Measured properties

[lab-measured] SrTiO3 (cubic perovskite): Vickers hardness = 7.8 GPa
[lab-measured] Al66Mn11Ti23 (Meyer hardness, 1.08 HV): Vickers hardness = 2.203 GPa
[lab-measured] Si3N4 (load 30 kgf): Vickers hardness = 15 GPa
[lab-measured] Hf2PbC (polycrystal, 211 MAX phase, load 10 N): Vickers hardness = 3.8 GPa
[lab-measured] HfC (ceramic): Vickers hardness = 26 GPa
[lab-measured] Nb (Im-3m, bcc, Meyer hardness, 1.08 HV): Vickers hardness = 0.972 GPa
[lab-measured] SiC (ceramic, hot pressed): Vickers hardness = 21 GPa
[lab-measured] InSb (F-43m, sphalerite, 50 g load): Vickers hardness = 2.2 GPa
[lab-measured] Nb (bcc, Meyer hardness, 1.08 HV, load about 2 N): Vickers hardness = 0.972 GPa
[lab-measured] C (amorphous, film, diamond-like carbon, filtered arc, 85% sp3): Vickers hardness = 57.9 GPa
[lab-measured] Ni: Vickers hardness = 0.6 GPa
[lab-measured] SiC (ceramic, pressureless sintered Regular Hexoloy, residual porosity, density 3.152 g/cm3): Vickers hardness = 23.4 GPa
[lab-measured] HfC (298 K): Vickers hardness = 27 GPa
[lab-measured] Al2O3 (ceramic, spark plasma sintered): Vickers hardness = 16.9 GPa
[lab-measured] Si3N4 (ceramic, hot pressed, approximate value): Vickers hardness = 16 GPa
[lab-measured] Hf2SnC (polycrystal, 211 MAX phase, load 10 N): Vickers hardness = 3.8 GPa
[lab-measured] TiC: Vickers hardness = 26 GPa
[lab-measured] (ZrO2)0.97(Y2O3)0.03 (ceramic, tetragonal): Vickers hardness = 13 GPa
[lab-measured] ReB2 (asymptotic (high-load) hardness): Vickers hardness = 26.6 GPa
[lab-measured] Ti3Si0.75Ge0.25C2 (polycrystal, asymptotic value at high load): Vickers hardness = 2.5 GPa
[lab-measured] TiB2 (ceramic, 94.45% dense, hot pressed): Vickers hardness = 18.3 GPa
[lab-measured] Ti3GeC2 (polycrystal, asymptotic value at high load): Vickers hardness = 2.2 GPa
[lab-measured] Al23O27N5 (ceramic, γ-AlON (spinel), HV10, hot pressed at 1800 C, 0.5 wt% Y2O3 additive, 3.68 g/cm3): Vickers hardness = 14.67 GPa
[lab-measured] Si3N4 (ceramic, β, HPHT-sintered bulk, load 0.3-2 N, nearly load independent): Vickers hardness = 20 GPa